Measured properties

In the laboratory, Ca2PbAlF9 (mean, 8-coordinate Ca2 site, for Ca-F) shows a bond length of 2.361 Å.
According to lab measurements, Cu16Fe4.3Zn1.7Sn4S24 (I222, stannoidite, metal-metal contact, interstitial Cu to Fe within x = 0 layer, for Cu-Fe) has a bond length of 2.74 Å.